As measured, EuPt2.5 (relative to EuF3/SmF3, 151Eu 21.6 keV, divalent Eu line, for Eu, 298 K) is found to have an isomer shift of -8.4 mm/s.

Rb2FeO4 (relative to alpha-Fe, for Fe, 77 K) was studied experimentally, and its isomer shift equals -0.81 mm/s.